formula & method & diffusion prefactor D0 [cm²/s] \\
\hline
Si (low impurity concentration, for Al, along [111]) & experiment & 4.8 \\
Ti0.867Mn0.133 (for Ti) & experiment & 0.0206 \\
Zr (for N, 1193 to 1913 K) & experiment & 0.015 \\
Bi2Te3 (for Cd, along c) & experiment & 100 \\
KAl11O17 (β-Al2O3, for K, in the basal plane, 473 to 673 K) & experiment & 7.8e-05 \\
Ti (polycrystal, β, low-energy term of two-exponential fit, for Mo, 1173 to 1923 K) & experiment & 0.0007 \\
Ti3Al (α2, 25-35 at.% Al, for Ti) & experiment & 0.224 \\
Si (intrinsic diffusion, low doping, for B) & experiment & 0.76 \\
Pb (for Au) & experiment & 0.0087 \\
Ge (for Ge, 673 to 1173 K) & experiment & 7.8 \\
Si (concentration dependence not taken into account, for In, 1378 to 1633 K) & experiment & 16.5 \\
Pd (dilute hydrogen isotope in solid Pd, for H, 195 to 773 K) & experiment & 0.00525 \\
V (low hydrogen concentration, for D) & experiment & 0.00038 \\
Si (interstitial, for Zn, 1373 to 1573 K) & experiment & 3e-06 \\
Fe (chemical diffusion, 0-0.2 at% Be, for Be, 1073 to 1373 K) & experiment & 1 \\
Ti (polycrystal, β, low-activation-energy term of two-exponential fit, for Mn, 1203 to 1923 K) & experiment & 0.0076 \\